Reported measurements

When CuSO4(H2O) (298 K) is measured, the standard entropy is 150 J/(mol K).
When CaCO3 (aragonite, 298 K) is measured, the standard entropy is 93.9 J/(mol K).
Researchers measured Mg7Si8O22(OH)2 (anthophyllite, 298.15 K) and found that its standard entropy is 535.2 J/(mol K).
Researchers measured Na2Al2Si1.7O7.4(H2O)2.3 (298 K) and found that its standard entropy is 369.95 J/(mol K).
When La2(WO4)3 is measured, the standard entropy is 343 J/(mol K).
Researchers measured Ni5As2 (298.15 K) and found that its standard entropy is 190.63 J/(mol K).
When Mn2TiO4 (tetragonal, 298 K) is measured, the standard entropy is 170.3 J/(mol K).
When CaSO4 (α, 298 K) is measured, the standard entropy is 108.4 J/(mol K).
Researchers measured UN (cubic, 298 K) and found that its standard entropy is 62.5 J/(mol K).
Researchers measured NbO (298 K) and found that its standard entropy is 46 J/(mol K).
When BeO (hexagonal, 298 K) is measured, the standard entropy is 14.109 J/(mol K).
Researchers measured NiAl2O4 (298 K) and found that its standard entropy is 98.4 J/(mol K).
When Se (hexagonal, 298 K) is measured, the standard entropy is 42.442 J/(mol K).
Researchers measured SrCl2 (298 K) and found that its standard entropy is 114.9 J/(mol K).
Researchers measured SiO2 (298 K) and found that its standard entropy is 41.5 J/(mol K).
When KAlSi2O6 (leucite, 298.15 K) is measured, the standard entropy is 200.2 J/(mol K).
Researchers measured AgNO3 (orthorhombic, 298 K) and found that its standard entropy is 141 J/(mol K).
Researchers measured Al6Si2O13 (mullite, 298 K) and found that its standard entropy is 274.25 J/(mol K).
When HgS (F-43m, metacinnabar, 298.15 K) is measured, the standard entropy is 96.23 J/(mol K).
Researchers measured CaWO4 (tetragonal, 298 K) and found that its standard entropy is 126.3 J/(mol K).
When Al2SiO5 (Pnma, sillimanite, assessed for consistency with phase equilibria, 298 K) is measured, the standard entropy is 95.93 J/(mol K).
When Be3Al2Si6O18 (beryl, 298.15 K) is measured, the standard entropy is 346.7 J/(mol K).
When CaSiO3 (wollastonite, 298.15 K) is measured, the standard entropy is 82 J/(mol K).
When Mo2S3 (monoclinic, 298 K) is measured, the standard entropy is 115 J/(mol K).
When UO3 (298 K) is measured, the standard entropy is 96.2 J/(mol K).
When KI (298 K) is measured, the standard entropy is 106.05 J/(mol K).
When Al2SiO5 (sillimanite, natural Antarctica specimen, corrected for Fe3+ in solid solution, 298.15 K) is measured, the standard entropy is 95.79 J/(mol K).
When Sb2S3 (black form, 298 K) is measured, the standard entropy is 182 J/(mol K).
Researchers measured Se (standard state, labelled solid (α), 298.15 K) and found that its standard entropy is 42.442 J/(mol K).
When Cr (Im-3m, bcc, 298 K) is measured, the standard entropy is 23.9 J/(mol K).
When Pb (298 K) is measured, the standard entropy is 64.94 J/(mol K).
When BaSO4 (Pnma, barite, 298 K) is measured, the standard entropy is 132 J/(mol K).